Measured properties

Researchers measured InSb (approximate, for Fe) and found that its diffusion prefactor D0 is 1e-07 cm²/s.